Experimental results

Task: give the experimental result for MgO (given as impurity migration energy, for Ca).
Answer: activation energy of diffusion 2.8 eV